Laboratory data

By experiment, one obtains for SiO2 (quartz) a piezoelectric coefficient e11 of 0.17 C/m².